Experimental results

When GaSb (guide value, pure material, 300 K) is measured, the electron mobility is 4000 cm²/(V s).

Researchers measured GaAs (film, 9.5e+15 carriers per cm³, 2.4 um thick layer, Hall, 300 K) and found that its electron mobility is 3117.9 cm²/(V s).

Researchers measured Mg (Hall, 298 K) and found that its electron mobility is 18.7 cm²/(V s).

When Ag2Se (β, 292 K) is measured, the electron mobility is 2000 cm²/(V s).

Researchers measured GaN (film, 4 um MBE epilayer on sapphire, 95 nm buffer annealed 15 min, Hall) and found that its electron mobility is 254 cm²/(V s).

When GaS (n-type, under illumination, Hall, 298 K) is measured, the electron mobility is 25 cm²/(V s).

When Ba7.98Ga15.65Cu0.125Sn30.02 (I-43m, 4.5e+19 carriers per cm³, type-VIII clathrate, n-type, Hall, 300 K) is measured, the electron mobility is 60.8 cm²/(V s).

Researchers measured Bi2S3 (298 K) and found that its electron mobility is 200 cm²/(V s).

When Ge (Fd-3m, diamond, lattice (intrinsic) mobility, 300 K) is measured, the electron mobility is 3900 cm²/(V s).

When CdS0.64Te0.36 (film, n-type, co-sputtered, Hall) is measured, the electron mobility is 1.09 cm²/(V s).

When TiO2 is measured, the electron mobility is 1 cm²/(V s).

Researchers measured Ga2O3 (C2/m, β, maximum value, optical floating zone-grown, electron density below 1e17 cm-3, Hall, 298 K) and found that its electron mobility is 172 cm²/(V s).

When ZnO (film, 1.4e+19 carriers per cm³, Sb-doped, 1 at.% Sb target, 5e-2 mbar O2, Hall, 298 K) is measured, the electron mobility is 20.94 cm²/(V s).

When GaAs (low field, approximate, 298 K) is measured, the electron mobility is 8800 cm²/(V s).

When GaAs (film, 1e+14 carriers per cm³, n-type, Si-doped, MBE, 6 micron thick, Hall, 77 K) is measured, the electron mobility is 126000 cm²/(V s).

When SiC (P63mc, film, 4H, n-type epilayer, N donors 4e16 cm-3, Hall, 77 K) is measured, the electron mobility is 11000 cm²/(V s).

When InP (film, 5e+15 carriers per cm³, n-type, compensated, grown with tertiarybutylphosphine, Hall, 77 K) is measured, the electron mobility is 26400 cm²/(V s).

When C (Fd-3m, diamond, type I, 300 K) is measured, the electron mobility is 2000 cm²/(V s).

When GaP0.25As0.75 (1e+18 carriers per cm³, epitaxial, n-type, Se or Te doped, 300 K) is measured, the electron mobility is 700 cm²/(V s).

Researchers measured C (film, graphene, n-type, sheet density 4.7e12 cm-2, epitaxial on Si-face SiC, best sample, in the basal plane, 77 K) and found that its electron mobility is 1560 cm²/(V s).

Researchers measured ZnO (film, 4e+16 carriers per cm³, n-type, undoped, Hall) and found that its electron mobility is 94 cm²/(V s).

When Se (amorphous, drift, 298 K) is measured, the electron mobility is 0.006 cm²/(V s).

Researchers measured GaSb (F-43m, 6e+16 carriers per cm³, zincblende, n-type, Te-doped, 77 K) and found that its electron mobility is 1500 cm²/(V s).

When GaN (film, 9.5e+15 carriers per cm³, n-type, Si-doped, Hall, 298 K) is measured, the electron mobility is 1200 cm²/(V s).